{"formula": "NaSmS2 (R-3m, α-NaFeO2 type)", "source": "measured", "unit cell": "a = 4.056 Å, c = 19.87 Å"}
{"formula": "Ru5Si3 (Rh5Ge3 type)", "source": "measured", "unit cell": "a = 5.246 Å, b = 9.815 Å, c = 4.023 Å"}
{"formula": "Re3B (orthorhombic)", "source": "measured", "unit cell": "a = 2.89 Å, b = 9.313 Å, c = 7.258 Å"}
{"formula": "(NH4)2PbCl6 (Fm-3m, K2PtCl6 type)", "source": "measured", "unit cell": "a = 10.14 Å"}
{"formula": "Cd4SiSe6 (α, monoclinic)", "source": "measured", "unit cell": "c = 12.8 Å"}
{"formula": "Mn0.62Co0.38 (beta-Mn (A13), solubility limit)", "source": "measured", "unit cell": "a = 6.282 Å"}
{"formula": "(NH4)2Cd2(SO4)3 (P213, langbeinite)", "source": "measured", "unit cell": "a = 10.35 Å"}
{"formula": "Ca10(PO4)6(OH)1.98F0.02 (P63/m, apatite)", "source": "measured", "unit cell": "c = 6.909 Å"}
{"formula": "CaPb3Al2Si10O24(OH)6 (P63/mmc, wickenburgite)", "source": "measured", "unit cell": "a = 8.53 Å, c = 20.16 Å"}
{"formula": "NdCo12B6 (R-3m, SrNi12B6 type, 298 K)", "source": "measured", "unit cell": "a = 9.502 Å"}
{"formula": "CuZn (Pm-3m, β, CsCl type)", "source": "measured", "unit cell": "a = 2.948 Å"}
{"formula": "OsSi (Pm-3m, CsCl type)", "source": "measured", "unit cell": "a = 2.963 Å"}
{"formula": "MgNi2 (P63/mmc, C36)", "source": "measured", "unit cell": "a = 4.82 Å, c = 15.86 Å"}
{"formula": "Cr (Im-3m, bcc, 1773 K)", "source": "measured", "unit cell": "a = 2.936 Å"}
{"formula": "UAlNi (P-62m, Fe2P type)", "source": "measured", "unit cell": "c = 4.035 Å"}
{"formula": "Mn (A6, face-centred tetragonal cell, 293 K)", "source": "measured", "unit cell": "a = 3.775 Å, c = 3.53 Å"}